Be4Si2O7(OH)2 (at 589 nm, bertrandite, middle principal value) was studied experimentally, and its refractive index equals 1.603.
As measured, Al(UO2)2(VO4)2(OH)(H2O)11 (at 589 nm, vanuralite, middle principal value) is found to have a refractive index of 1.85.
AlCl3 (at 589 nm, hexagonal) was studied experimentally, and its refractive index equals 1.56.
CaHPO4(H2O)2 (at 589 nm, brushite, single listed index) was studied experimentally, and its refractive index equals 1.546.